composition & method & shear modulus [GPa] \\
\hline
Zn (polycrystal, wire) & experiment & 35.26 \\
Nb (293 K) & experiment & 37.2 \\
Cu (polycrystal, cold-drawn, 298 K) & experiment & 48 \\
Ag (298 K) & experiment & 28.44 \\
(ZrO2)0.835(Y2O3)0.165 (Fm-3m, fluorite, Hill average from single-crystal constants, 298 K) & experiment & 87.5 \\
HfC (Fm-3m, B1 NaCl, 298 K) & experiment & 195 \\
Pd (Fm-3m, fcc, annealed, 298 K) & experiment & 43.6 \\
MnO (Fm-3m, rock salt, Hill average of single-crystal constants, 296 K) & experiment & 68.49 \\
Zn (minimum over crystal directions) & experiment & 27.6 \\
MgSiO3 (Pnma, perovskite, 298 K) & experiment & 175 \\
Zn (minimum over crystal directions, 298 K) & experiment & 27.3 \\
La2Zr2O7 (Fd-3m, ceramic, pyrochlore, fully dense value, 298 K) & experiment & 94.2 \\
TiO2 (rutile) & experiment & 113.1 \\
Al (extrapolated to 0 K, 0 K) & experiment & 30.62 \\
PbMoO4 (I41/a, wulfenite, isotropic average, 298 K) & experiment & 24.5 \\
Tc (P63/mmc, polycrystal, hcp, 78 K) & experiment & 124 \\
KCoF3 (Pm-3m, perovskite, Hill average of measured single-crystal constants, 298 K) & experiment & 36.92 \\
MgO (Fm-3m, periclase, isotropic aggregate (VRH), 298 K) & experiment & 131 \\
Nb2Be17 (hR19) & experiment & 143 \\
Ni (fcc) & experiment & 75.842 \\
Ti (99.0% Ti) & experiment & 44.8 \\
CdS (polycrystal, hexagonal, 293 K) & experiment & 15 \\
MgAl2O4 (ceramic, dense, grain size 10 um, 298 K) & experiment & 112 \\
PbTe (polycrystal, cubic, polycrystal average from single-crystal data, 293 K) & experiment & 22 \\
Pd (Fm-3m, fcc, 473 K) & experiment & 47.7 \\
Fe (polycrystal, α) & experiment & 80.8 \\
Mg (polycrystal) & experiment & 17.64 \\
Mg (in the basal plane) & experiment & 16.76 \\
TiC & experiment & 193.1 \\
HfC (Fm-3m, rock salt) & experiment & 179 \\
W (averaged experimental value referred to 0 K, 0 K) & experiment & 153.96 \\
Er (average of experimental values, 298 K) & experiment & 29.62 \\